As measured, K3W2Cl9 (hexagonal, K3W2Cl9-related) is found to have a unit cell of a = 7.17 Å, c = 16.26 Å.

As measured, CuF2(H2O)2 (monoclinic, 298 K) is found to have a unit cell of a = 6.416 Å, b = 7.397 Å, c = 3.301 Å.

Li5GeAs3 (cubic) was studied experimentally, and its unit cell equals a = 6.09 Å.

Li7Si2 was studied experimentally, and its unit cell equals a = 7.99 Å, b = 15.21 Å, c = 4.43 Å.

As measured, Nd4Ca2Na4(PO4)6F2 (P63/m, apatite) is found to have a unit cell of a = 9.436 Å, c = 6.956 Å.

SbSI (paraelectric orthorhombic, 308 K) was studied experimentally, and its unit cell equals a = 8.52 Å, b = 10.13 Å, c = 4.1 Å.

As measured, Ca2Y(AsO4)(WO4)2 (I41/a, paraniite-(Y)) is found to have a unit cell of a = 5.135 Å, c = 33.882 Å.

As measured, ZnPS3 (monoclinic) is found to have a unit cell of c = 6.73 Å.

K4Sn2Te6 (orthorhombic, 170 K) was studied experimentally, and its unit cell equals a = 23.151 Å, b = 8.628 Å, c = 8.654 Å.

Na2CaMg5Si8O22F2 (fluor-richterite, 298 K) was studied experimentally, and its unit cell equals a = 9.823 Å, b = 17.96 Å, c = 5.268 Å.

As measured, Zn2(AsO4)(OH) (adamite) is found to have a unit cell of a = 8.32 Å, b = 8.53 Å, c = 6.05 Å.

As measured, Cs3Rh(NO2)6 (J2_1 or related structure) is found to have a unit cell of a = 11.3 Å.

V2Hf (cubic) was studied experimentally, and its unit cell equals a = 7.386 Å.

As measured, Nd3Fe27V2 (Nd3(Fe,Ti)29 type) is found to have a unit cell of a = 10.647 Å, b = 8.574 Å, c = 9.738 Å.

CdCu2 (P63/mmc, MgZn2 type (C14)) was studied experimentally, and its unit cell equals a = 4.96 Å, c = 7.99 Å.

PtSe2 (hexagonal) was studied experimentally, and its unit cell equals a = 3.75 Å, c = 5.06 Å.

ZrC (ceramic, hot pressed, 0.24 wt% free C) was studied experimentally, and its unit cell equals a = 4.695 Å.

As measured, YB50 (powder, orthorhombic) is found to have a unit cell of a = 16.625 Å, b = 17.62 Å, c = 9.48 Å.

Sm0.9Ca0.1Ba2Cu3O6.8 (powder, 293 K) was studied experimentally, and its unit cell equals a = 3.858 Å, b = 3.908 Å, c = 11.74 Å.

SiO2 (α-cristobalite, tetragonal) was studied experimentally, and its unit cell equals a = 4.96 Å, c = 6.92 Å.

Cu2Te (ε (cubic), approximate, phase stable above 848 K) was studied experimentally, and its unit cell equals a = 6.1 Å.

CrO(OH) (R-3m, powder, α, rhombohedral) was studied experimentally, and its unit cell equals a = 2.979 Å, c = 13.37 Å.

Cr18Mo31Co51 (R phase) was studied experimentally, and its unit cell equals a = 10.9 Å, c = 19.34 Å.

Cu8SiSe6 (orthorhombic) was studied experimentally, and its unit cell equals b = 7.212 Å.